Ge13Lu3Ru4 is metallic, so its gap is 0 eV. Cu3LuS3 is a semiconductor with a gap of 1.5 eV. LiLuF4 is an insulator whose gap is around 11.0 eV. Li2In2GeSe6 has a gap of around 2.3 eV.